Au5Ba has no band gap: it is a metal. Barium tetratitanate (BaTi4O9) has a band gap of approximately 3.7 eV.